Take the band gap of SrSnO₃ to be 4.16 eV.

The band gap of SrPd₂Bi₂ is 0 eV, as it is metallic.